formula	linear thermal expansion coefficient (experimental) [10⁻⁶/K]
FeSiO3 (orthoferrosilite, along c, 297 to 1253 K)	16.8
RbH2AsO4 (along a, 223 to 323 K)	16.9
Ta (film, thin-film value used as simulation input)	6.5
LiYF4 (laser crystal, rare-earth-doped, along a)	13